Values from experiment

Tl2Mn(SeO4)2(H2O)6 (at 589 nm, Tutton's salt, least principal value) | experimental | refractive index 1.6276
KAlSi3O8 (P-1, at 589 nm, microcline, natural, Pellotsalo, middle principal value) | experimental | refractive index 1.5217